| Compound | Band gap (eV) |
|---|---|
| YbFe₄P₁₂ | 0 |
| NaSn0.5Fe0.5S2 | 1.5 |
| FeTi | 0 |
| Fe₃Si | 0 |